CdTe (deduced from lattice constant, for Cd-Te) by measurement -> bond length 2.806 Å
MnCl2(H2O)2 (longer of two Mn-Cl bonds, for Mn-Cl) by measurement -> bond length 2.592 Å
SbCl3 (orthorhombic, for Sb-Cl) by measurement -> bond length 2.36 Å
AgCNO (rhombohedral, fulminate, for N-O) by measurement -> bond length 1.2 Å
Pu (α, mP16, for Pu-Pu, 298 K) by measurement -> bond length 2.57 Å
MnSe (F-43m, zincblende, derived from measured lattice constant, for Mn-Se) by measurement -> bond length 2.555 Å
Lu2Cl2C (R-3m, 3R, for Lu-Cl) by measurement -> bond length 2.702 Å
GeO2 (trigonal, for Ge-O) by measurement -> bond length 1.74 Å
HBO2 (γ, mean over BO4 tetrahedra, for B-O) by measurement -> bond length 1.472 Å
MgAl2O4 (Fd-3m, spinel, octahedral site, for Al-O, 293 K) by measurement -> bond length 1.9257 Å
IrO2 (P42/mnm, rutile, 4 O of split shell, for Ir-O) by measurement -> bond length 2.001 Å
Pd84Si16 (amorphous, mean pair distance in metallic glass, for Si-Pd) by measurement -> bond length 2.4 Å